Measured properties

| compound | Schottky barrier for electrons [eV], lab-measured |
|---|---|
| SiC (6H, n-type, Si face, with Al, 150 K) | 0.26 |